Laboratory data

| compound | Young's modulus [GPa], experimental |
|---|---|
| ZrO2 (ceramic, 0-5% porosity, 294 K) | 152 |
| WC (298 K) | 667 |
| CaF2 (Fm-3m, fluorite, along [110]) | 98.851 |
| B4C (ceramic) | 432 |
| Fe (bcc) | 211.4 |
| Cu (fcc) | 120 |
| ZnS (F-43m, polycrystal, zincblende, CVD multispectral grade) | 87.6 |
| Ti2SC (polycrystal, along [10-10]) | 316 |
| Si3N4 (ceramic, density 3.2 g/cm3) | 303 |
| BeO (ceramic, 300 K) | 344.74 |
| CoO (polycrystal, cubic, polycrystal average from single-crystal data, 293 K) | 186 |
| Cu3SbSe4 (298 K) | 53 |
| C (Fd-3m, diamond, diamond indenter, literature value) | 1141 |
| Cu | 120.5 |
| NiTi (polycrystal, B19' martensite, fully oriented martensite, drawn wire, after unloading from 500 MPa, 208 K) | 70 |
| Pb (approximate average value) | 16 |
| ZnTe (literature aggregate value) | 61 |
| Fe (Im-3m, α (bcc), 293 K) | 210.84 |
| BN (F-43m, polycrystal, cubic, sintered single-phase compact) | 890 |
| MgO (cubic) | 320 |
| AlN (P63mc, ceramic, wurtzite, hot pressed, 2% porosity) | 351 |
| Ta | 175 |
| Cr3C2 (ceramic, orthorhombic) | 373 |
| Ta | 192 |